formula, source, heat capacity [J/(mol K)]
"AgSCN (C2/c, 298 K)", measured, 63
"Cd (99.9% Cd, 298.16 K)", measured, 26.04
Cu (labelled c_v), measured, 24.3
"Mo (mean over range, 273 to 373 K)", measured, 24.1
"Sb2S3 (Pnma, stibnite)", measured, 117.87
CuSO4, measured, 100
"Al2O3 (R-3c, corundum, 298 K)", measured, 79.92
FeCo2O4 (298 K), measured, 143.3
"Cd (mean over 0 to 100 C, 273 to 373 K)", measured, 26.3
"RbF (Fm-3m, B1, 298.15 K)", measured, 50.5
CuO (298 K), measured, 44.8
"U4O9 (α, 298.15 K)", measured, 293.4